According to lab measurements, C (amorphous, film, at 600 nm, a-C, sputtered at 5 W) has a refractive index of 2.2. In the laboratory, SiO2 (amorphous, at 4167 nm, glass) shows a refractive index of 1.383.